[lab-measured] Ne (Fm-3m, fcc, heat of sublimation): cohesive energy = 0.5 kcal/mol
[lab-measured] Fe (at 0 K): cohesive energy = 94 kcal/mol
[lab-measured] Pt (enthalpy of atomisation at 298 K, 298 K): cohesive energy = 135 kcal/mol
[lab-measured] Ge (sublimation to monatomic vapour, 298 K): cohesive energy = 85 kcal/mol
[lab-measured] C (graphite, enthalpy of sublimation to monatomic gas, 0 K): cohesive energy = 170 kcal/mol
[lab-measured] BeF2 (experimental atomization energy per formula unit): cohesive energy = 359 kcal/mol
[lab-measured] B (heat of formation of gaseous atoms): cohesive energy = 134 kcal/mol
[lab-measured] Ni (300 K): cohesive energy = 102 kcal/mol
[lab-measured] InSb (F-43m, zincblende): cohesive energy = 128 kcal/mol
[lab-measured] Pd (heat of vaporization to atoms): cohesive energy = 93 kcal/mol
[lab-measured] Sn (heat of vaporization to atoms): cohesive energy = 72 kcal/mol
[lab-measured] Pb (internal heat of sublimation, 298 K): cohesive energy = 46 kcal/mol
[lab-measured] Hg (solid, heat of sublimation): cohesive energy = 15 kcal/mol
[lab-measured] Pt (heat of formation of gaseous atoms): cohesive energy = 135 kcal/mol
[lab-measured] Kr (solid, to monatomic vapour at the melting point): cohesive energy = 2.7 kcal/mol
[lab-measured] Mg (sublimation enthalpy at 298 K, 298 K): cohesive energy = 36 kcal/mol